## HgEuSnS4 (orthorhombic)
Experimental results
unit cell: a = 10.37 Å, b = 10.44 Å, c = 6.57 Å

## LuCrO3 (orthorhombic)
Experimental results
unit cell: a = 5.17 Å

## TiC (Fm-3m, NaCl type)
Experimental results
unit cell: a = 4.32 Å

## Mg2OsH6 (Fm-3m, powder, K2PtCl6 type)
Experimental results
unit cell: a = 6.68 Å

## CuMnO2 (crednerite)
Experimental results
unit cell: a = 5.58 Å, b = 2.87 Å

## Cu0.5Al2.5O4 (Fd-3m, spinel)
Experimental results
unit cell: a = 8.06 Å

## TiTe
Experimental results
unit cell: a = 3.84 Å, c = 6.4 Å

## ScB2 (hexagonal)
Experimental results
unit cell: a = 3.15 Å, c = 3.52 Å